For Tl₆SI₄, the bandgap is approximately 2.04 eV. CuTlTe₂'s bandgap is about 0.9 eV. The bandgap of Tl₄SnSe₄ is 1.5 eV. The accepted value for the bandgap of Cs₂AgTlBr₆ is 0.95 eV.